composition & method & unit cell \\
\hline
LiCl (cubic, 298 K) & experiment & a = 5.14 Å \\
Rb2PbCl6 (Fm-3m, K2PtCl6 type) & experiment & a = 10.215 Å \\
Si3N4 (P63/m, β) & experiment & a = 7.595 Å, c = 2.902 Å \\
Tm2Ni21B6 (Fm-3m, 298 K) & experiment & a = 10.643 Å \\